iron tetraboride
Band-gap energy: 0 eV

lanthanum tetraboride
Band-gap energy: 0 eV